Measured properties

Fe (Im-3m, α, zone-refined, for H, 973 K) | experimental | diffusion coefficient 0.000245 cm²/s
Fe (for P, 1273 K) | experimental | diffusion coefficient 1.3e-09 cm²/s